Laboratory data

Task: give the experimental result for Sc2O3.
Answer: heat of fusion 127 kJ/mol